Reported measurements

In the laboratory, FeS2 (cubic) shows an elastic constant C12 of 31 GPa. According to lab measurements, LiTaO3 (trigonal, constant electric field) has an elastic constant C12 of 47 GPa.